Laboratory data

According to lab measurements, Zr3S2 (P-6m2, Bh (tungsten carbide type), approximate composition ZrS0.66, S sites randomly vacant) has a unit cell of a = 3.43 Å, c = 3.43 Å.
According to lab measurements, GaSm3Ge0.5S7 (hexagonal) has a unit cell of a = 9.887 Å, c = 5.881 Å.